Experimental results

formula & method & heat capacity [J/(mol K)] \\
\hline
KAlSi3O8 (microcline, mean over range, 273 to 373 K) & experiment & 222 \\
BaTiO3 (300 K) & experiment & 114 \\
(NH4)2C2O4 (298 K) & experiment & 226 \\
Fe0.947O (298 K) & experiment & 48.12 \\
Sn (295 K) & experiment & 28.3 \\
MnSi (P213, B20, 298.15 K) & experiment & 45.9 \\
Cd (P63/mmc, hcp, 298.15 K) & experiment & 25.98 \\
CaF2 (Fm-3m) & experiment & 68.7 \\
MgF2 (P42/mnm, sellaite, 298 K) & experiment & 62.7 \\
NaN3 (298 K) & experiment & 76.61 \\
C (graphite, 298 K) & experiment & 8.46 \\
CaCO3 (calcite, 298 K) & experiment & 81.9 \\
SiO2 (α-quartz, 273 K) & experiment & 42 \\
Al2O3 (ceramic) & experiment & 80 \\
As (301 K) & experiment & 24.2 \\
Be (P63/mmc, hcp (A3), 298 K) & experiment & 16.44 \\
GaCl3 (298 K) & experiment & 117.17 \\
HgS (α) & experiment & 48 \\
Al2O3(H2O)3 (P21/c, gibbsite, 298 K) & experiment & 183.47 \\
Co (hcp) & experiment & 24.8 \\
Ta & experiment & 26.1 \\
Pd (Fm-3m, cubic close-packed) & experiment & 25.99 \\
Al2Si2O7(H2O)2 (298 K) & experiment & 246.1 \\
K3PO4 (298.15 K) & experiment & 164.85 \\
Ga (solid at melting point, 303 K) & experiment & 26.64 \\
Ga (300 K) & experiment & 25.1 \\
PbMoO4 & experiment & 119 \\
Mo (298 K) & experiment & 23.75 \\
Hf (P63/mmc, hcp, 298 K) & experiment & 25.7 \\
Cu2S (chalcocite, 298 K) & experiment & 76.84 \\
CdF2 (298.15 K) & experiment & 66.9 \\
CaCO3 (calcite, 273 to 373 K) & experiment & 84 \\